Experiments find that Cs2NaTbCl6 (elpasolite, Curie-Weiss fit only above 0.28 K, up to 4.2 K; singlet ground state, origin unclear, for Tb) has an effective paramagnetic moment of 0.2 μB.
Experiments find that Cr2O3 (for Cr) has an effective paramagnetic moment of 3.85 μB.
Experiment gives CrSe (for Cr) an effective paramagnetic moment of 4.6 μB.
Experiments find that CeZnSi (P6/mmm, AlB2 type, for Ce) has an effective paramagnetic moment of 2.54 μB.
Experiment gives CrCl3 (Curie-Weiss fit above about 100 K, for Cr) an effective paramagnetic moment of 3.69 μB.
Experiment gives Gd2S3 (Pnma, for Gd) an effective paramagnetic moment of 7.94 μB.
Experiment gives Sm2O3 (from susceptibility at T, not Curie-Weiss fit, for Sm, 123 K) an effective paramagnetic moment of 1.08 μB.
Experiment gives (NH4)2FeF5(H2O) (for Fe) an effective paramagnetic moment of 5.9 μB.